Experiment gives Si (for As, 1223 to 1423 K) a diffusion prefactor D0 of 35.3 cm²/s.